Laboratory data

Cr by measurement -> Young's modulus 300 GPa
Si (film, polycrystalline LPCVD film, approximate) by measurement -> Young's modulus 160 GPa
Zr (polycrystal, iodide crystal-bar Zr, static, 298 K) by measurement -> Young's modulus 92 GPa
Ba2YbAlO5 (ceramic, monoclinic) by measurement -> Young's modulus 109.4 GPa
WS2 (monolayer, CVD-grown, from 2D modulus 177 N/m, in the basal plane) by measurement -> Young's modulus 272 GPa
Al (polycrystal, 673 K) by measurement -> Young's modulus 58 GPa
B4C (ceramic, hot pressed, porosity <5%, 296 K) by measurement -> Young's modulus 445 GPa
Zn (298 K) by measurement -> Young's modulus 105 GPa
Al6Si2O13 (ceramic, mullite, ceramic of density 2.80 g/cm3) by measurement -> Young's modulus 150 GPa
SiC (ceramic, about 5% porosity) by measurement -> Young's modulus 470 GPa
Al (representative value) by measurement -> Young's modulus 68.9 GPa
Fe80B20 (amorphous, 295 K) by measurement -> Young's modulus 166 GPa
SiO2 (amorphous, film, plasma-enhanced CVD from TEOS) by measurement -> Young's modulus 60 GPa
Au (approximate bulk value) by measurement -> Young's modulus 80 GPa
Ir (soft) by measurement -> Young's modulus 525 GPa
Ti (commercially pure, grade 2, 293 K) by measurement -> Young's modulus 106 GPa
Gd3Sc2Ga3O12 by measurement -> Young's modulus 212 GPa
Ni (at 273 or 293 K) by measurement -> Young's modulus 210 GPa
ZrC (cubic, 300 to 700 K) by measurement -> Young's modulus 390 GPa
SiC (whiskers, along whisker axis) by measurement -> Young's modulus 483 GPa
Cu (modulus in tension) by measurement -> Young's modulus 128 GPa
Ir by measurement -> Young's modulus 527.5 GPa
Be (hcp) by measurement -> Young's modulus 318 GPa
Al2O3 (ceramic, cutting tool ceramic) by measurement -> Young's modulus 380 GPa